For OsSi₂, the bandgap is around 1.4 eV.

OsNb₃ has a bandgap of 0 eV. It is a metal.

What is the bandgap of Os₃Th₇? It has none, as it is a metal.

IrOs₃ is metallic, so its bandgap is 0 eV.

KOs₂O₆ is a metallic conductor, and has no bandgap.

Consider OsAsS, which has a bandgap of 1.3 eV.